Values from experiment

formula & method & refractive index \\
\hline
Y2O3 (film, at 260 nm, polycrystalline film) & experiment & 2 \\
Ge (typical value) & experiment & 4 \\
GeS (extrapolated to infinite wavelength, least principal value) & experiment & 3.2 \\
NaAlSi3O8 (P-1, at 589 nm, albite, natural, Ab 97.0 mol%, middle principal value) & experiment & 1.5 \\